Experimental results

- Sr2FeMoO6 (polycrystal, tetragonal double perovskite, against metallic iron; Fe on ordered site, annealed 1300 C, for Fe, 10 K): isomer shift (measured) 0.71 mm/s
- Ca1.5GdTh0.5ZrFe4O12 (garnet, relative to alpha-Fe, tetrahedral site, for Fe, 298 K): isomer shift (measured) 0.192 mm/s